Experiments find that Mo (purity 99.5-99.95%, 128.5 K) has a linear thermal expansion coefficient of 3.7 10⁻⁶/K.
Experiment gives W2C (298 to 2773 K) a linear thermal expansion coefficient of 4.7 10⁻⁶/K.
Experiment gives Se (gray (metallic), hexagonal) a linear thermal expansion coefficient of 37 10⁻⁶/K.
Experiment gives Al (99.99% Al, mean over range, 293 to 573 K) a linear thermal expansion coefficient of 25 10⁻⁶/K.